Experimental results

WC (hexagonal, in the basal plane, 273 to 2673 K) was studied experimentally, and its linear thermal expansion coefficient equals 5.2 10⁻⁶/K.